Bi (4p3/2, for Bi) by measurement -> core-level binding energy 679 eV